Experimental results

- Mo (at 600 nm): reflectance (experimental) 56.5 %
- NaCrS2 (R-3m, at 580 nm, caswellsilverite, R2 of anisotropic grain, polarised light): reflectance (experimental) 21.3 %